Reported measurements

- Nb0.08Ni0.92 (polycrystal, for Ni, 1303 to 1503 K): diffusion prefactor D0 (lab-measured) 0.2 cm²/s
- Fe0.6Ni0.4 (γ, chemical interdiffusion, for Ni, 1273 to 1563 K): diffusion prefactor D0 (lab-measured) 24 cm²/s
- Si (interstitial, for Pd, 975 to 1593 K): diffusion prefactor D0 (lab-measured) 0.0003 cm²/s
- TiAl (γ, Ti-(53-56) at.% Al, for Ti): diffusion prefactor D0 (lab-measured) 0.014 cm²/s
- Si (for P, 1453 to 1603 K): diffusion prefactor D0 (lab-measured) 0.12 cm²/s
- Nb (for T): diffusion prefactor D0 (lab-measured) 0.00045 cm²/s
- Mg2SiO4 (olivine, O2 site, for O, 1548 to 1901 K): diffusion prefactor D0 (lab-measured) 0.0035 cm²/s
- Zr (β, low-energy term of two-exponential fit, for Nb, 1155 to 2031 K): diffusion prefactor D0 (lab-measured) 2.7e-05 cm²/s
- GaAs (low Si concentration, Si3N4 cap, for Si): diffusion prefactor D0 (lab-measured) 5 cm²/s
- NiO (bulk (lattice) diffusion, for Co): diffusion prefactor D0 (lab-measured) 0.0091 cm²/s
- Pt0.745Cu0.255 (for Cu, 1371 to 1658 K): diffusion prefactor D0 (lab-measured) 0.67 cm²/s
- Pr (polycrystal, α, for Co, 885 to 1036 K): diffusion prefactor D0 (lab-measured) 0.047 cm²/s
- InSb (for Cu, 500 to 760 K): diffusion prefactor D0 (lab-measured) 3.5e-05 cm²/s
- ZrN0.76 (Fm-3m, polycrystal, rock-salt, chemical diffusion, for N, 1873 to 2473 K): diffusion prefactor D0 (lab-measured) 0.75 cm²/s
- Fe0.996Mo0.004 (for Mo, 1023 to 1148 K): diffusion prefactor D0 (lab-measured) 13000 cm²/s
- Sb (rhombohedral, for Sb, in the basal plane): diffusion prefactor D0 (lab-measured) 0.1 cm²/s